Experimental results

- GdC2: melting point (measured) 2265 °C